Mo (at 10000 nm) | experimental | reflectance 94 %
ZnS (F-43m, at 400 nm, sphalerite, natural mineral) | experimental | reflectance 18.4 %
PbSb2S4 (at 589 nm, zinkenite, in air; composition reported between PbSb2S4 and Pb6Sb14S27, in the basal plane) | experimental | reflectance 36.76 %
GaAs (at 10600 nm, 298 K) | experimental | reflectance 28 %
Ag2Te (hessite, white light (3050 K source), relative to pyrite 54.5%, 298 K) | experimental | reflectance 38.5 %
Sb (at 2000 nm) | experimental | reflectance 68 %
TiO2 (at 10000 nm) | experimental | reflectance 4 %
Ag (at 750 nm, computed from measured optical constants) | experimental | reflectance 97 %
Cu2SnS3 (at 700 nm, mohite) | experimental | reflectance 26.4 %
Ni (film, at 500 nm, evaporated film, 298 K) | experimental | reflectance 62 %
NiS (at 700 nm, millerite, maximum) | experimental | reflectance 61 %
Pb2.22Cu0.19Sb1.17Bi0.62S5 (Pnma, at 640 nm, jaskolskiite, R1, lower of two polarisations) | experimental | reflectance 35.5 %
Al (film, at 2000 nm, normal incidence, mirror coating) | experimental | reflectance 97.8 %
NiSb (P63/mmc, at 589 nm, breithauptite, in the basal plane) | experimental | reflectance 53 %
C (P63/mmc, at 550 nm, graphite, along c) | experimental | reflectance 7 %
KBr (at 108000 nm) | experimental | reflectance 31.1 %